Experimental results

compound & method & unit cell \\
\hline
Al0.546Ni0.453Nb0.001 (Pm-3m, polycrystal, B2) & experiment & a = 2.883 Å \\
Th2Zn (I4/mcm, C16) & experiment & a = 7.62 Å, c = 5.64 Å \\
Rb2Cr5F17 (orthorhombic) & experiment & a = 25.59 Å, b = 7.4 Å, c = 14.69 Å \\
TaS2 (P-3m1, CdI2 type) & experiment & c = 5.897 Å \\
CuGa2.5In2.5S4Se4 (film, sphalerite cell, spray-pyrolysed) & experiment & a = 5.74 Å \\
Yb2Ni15B9 (298 K) & experiment & a = 15.865 Å \\
Ti0.7V0.3C0.5H0.55 (fcc) & experiment & a = 4.281 Å \\
CaBa(CO3)2 (barytocalcite) & experiment & a = 8.17 Å, b = 5.23 Å, c = 6.59 Å \\
BaAl2Si2O8 (β-hexacelsian) & experiment & c = 7.8 Å \\
TmFeZn8O11 (P63/mmc, (1,8)-type) & experiment & a = 3.301 Å, c = 53.42 Å \\
NH4NO3 (orthorhombic, G0_11) & experiment & a = 5.45 Å, b = 5.75 Å, c = 4.96 Å \\
Co2P (PbCl2 type) & experiment & a = 6.64 Å, b = 5.67 Å, c = 3.52 Å \\
Sm2.71S4 (I-43d, Th3P4 type) & experiment & a = 8.445 Å \\
Al2O3 (γ) & experiment & a = 7.91 Å \\
RbAlF4 (I-4c2, β) & experiment & a = 11.66 Å, c = 12.551 Å \\
Dy2(OH)4SO4(H2O)2 (powder) & experiment & a = 16.582 Å, b = 3.682 Å, c = 6.214 Å \\
BaFe0.5Ta0.5O3 (perovskite, cubic or pseudocubic cell) & experiment & a = 4.08 Å \\
NaBe4SbO7 (P63mc, swedenborgite) & experiment & a = 5.42 Å, c = 8.8 Å \\
Sm0.6Zr0.4Fe10Si2 (I4/mmm, powder, ThMn12 type, nominal composition) & experiment & a = 8.394 Å, c = 4.744 Å \\
Cs2CuCl4 (orthorhombic) & experiment & a = 9.769 Å, b = 7.607 Å, c = 12.381 Å \\
Al2O3 (κ, hexagonal) & experiment & a = 9.7 Å \\
Mn5Al4Si5O21(H2O)3 (sursassite) & experiment & a = 8.82 Å, b = 5.84 Å, c = 9.71 Å \\
Cr(NH3)4F2ClO4 (I41md, cis isomer) & experiment & a = 7.417 Å, c = 16.61 Å \\
PrAu0.6Ga3.4 (I4/mmm, Al4Ba type) & experiment & a = 4.325 Å, c = 10.516 Å \\